Rb2Cr3As3 is metallic, so its energy gap is 0 eV.

RhAsSb is characterized by an energy gap of approximately 0.4 eV.